CsTaGeS5 has an energy gap of 1.99 eV.

TaAl has an energy gap of 0 eV. It is a metal.

TaGeSi is a metal, with no energy gap.

Cadmium pyrotantalate (Cd2Ta2O7) exhibits an energy gap of 3.35 eV.

Ta5Ge3 has an energy gap of 0 eV. It is a metal.

TaNi2Al is metallic, so its energy gap is 0 eV.